- Cr (film, at 220 nm, freshly evaporated): reflectance (experimental) 40.5 %